## Si (diamond)
Measured results
heat of fusion: 50.2 kJ/mol